Consider Rb3Ta2AsS11, which has a bandgap of 2.21 eV.

RuSiTa is a metal, with no bandgap.